[experimental] Sb2O3 (amorphous, relative to 121Sb in SnO2, for Sb, 80 K): isomer shift = -11 mm/s
[experimental] GdCo4B (1a site, relative to 154SmPd source, for Gd, 4.2 K): isomer shift = 0.32 mm/s
[experimental] SnF4 (relative to SnO2, for Sn): isomer shift = -0.25 mm/s
[experimental] LiFeCo3TeO8 (orthorhombic spinel-derived, octahedral B site, against 57Co in Rh, for Fe, 298 K): isomer shift = 0.24 mm/s
[experimental] FeGe2 (I4/mcm, C16 (CuAl2 type), relative to iron, for Fe, 77 K): isomer shift = 0.47 mm/s
[experimental] CuFeS2 (chalcopyrite, relative to alpha-Fe, first of two fitted Fe sites, for Fe, 298 K): isomer shift = 0.28 mm/s
[experimental] K2OsF6 (69.6 keV line of 189Os, relative to 189Ir metal source, for Os): isomer shift = 0.096 mm/s
[experimental] Sn (β (white, tetragonal), relative to alpha-Sn, for Sn, 298 K): isomer shift = 0.55 mm/s
[experimental] Fe6(OH)12CO3 (green rust GR1, Fe(III) doublet D3, vs alpha-Fe at ambient, for Fe, 78 K): isomer shift = 0.47 mm/s
[experimental] NaFeO2 (alpha, for Fe): isomer shift = 0.41 mm/s
[experimental] FeSe2 (Pnnm, marcasite, relative to metallic Fe, for Fe, 298 K): isomer shift = 0.4 mm/s
[experimental] Au2Mn (relative to Au metal, for Au, 4.2 K): isomer shift = 2.8 mm/s
[experimental] Eu0.1WO3 (relative to EuF3, for Eu, 80 K): isomer shift = 0 mm/s
[experimental] Fe (α, against Pd(57Co) source at 298 K, for Fe, 298 K): isomer shift = -0.17 mm/s
[experimental] ZnTe (against 125I/Cu, for Te, 80 K): isomer shift = 0 mm/s
[experimental] Cr0.2Co0.3Zn0.5Fe2O4 (Fd-3m, spinel, against metallic iron, tetrahedral A site, for Fe, 298 K): isomer shift = 0.15 mm/s
[experimental] FeS2 (Pa-3, pyrite, relative to metallic iron, for Fe, 300 K): isomer shift = 0.3 mm/s
[experimental] SbCl5 (polycrystal, relative to SnO2 source; frozen liquid, for Sb, 78 K): isomer shift = -3.1 mm/s
[experimental] Na2TeO3 (against 125I/Cu, for Te, 78 K): isomer shift = 0.22 mm/s
[experimental] FeS2 (pyrite, relative to alpha-iron; mineral in coal sample, for Fe, 298 K): isomer shift = 0.35 mm/s
[experimental] Fe2O3 (R-3c, powder, hematite, relative to alpha-Fe; bulk-particle sextet, calcined natural limonite, for Fe, 298 K): isomer shift = 0.32 mm/s
[experimental] Fe0.707Ni0.293 (against alpha-Fe, second of two subspectra, for Fe): isomer shift = 0 mm/s
[experimental] Na2TeO3 (relative to I-125 in Cu source, for Te): isomer shift = 0.4 mm/s
[experimental] Fe2O3 (α, against Cr(Co) source at 300 K, for Fe, 300 K): isomer shift = 0.51 mm/s
[experimental] Sr2SnS4 (relative to BaSnO3 source at room temperature, for Sn, 77 K): isomer shift = 1.2 mm/s
[experimental] Ni21Sb2B6 (relative to Ni21Sn2B6 (Sn-121) source, for Sb, 80 K): isomer shift = 0.03 mm/s
[experimental] SnF2 (α, relative to CaSnO3 at RT, for Sn, 298 K): isomer shift = 3.4 mm/s
[experimental] IBr (against ZnTe source, for I, 80 K): isomer shift = 1.2 mm/s
[experimental] FeS (troilite, relative to stainless steel, for Fe): isomer shift = 0.86 mm/s
[experimental] SrFeO3 (relative to Fe metal at 300 K, for Fe): isomer shift = 0 mm/s
[experimental] Co2ZrSn (relative to BaSnO3 source at 4.2 K, for Sn, 4.2 K): isomer shift = 1.4 mm/s
[experimental] InSb (centre shift relative to SnO2 or CaSnO3 source, for Sb): isomer shift = -8.5 mm/s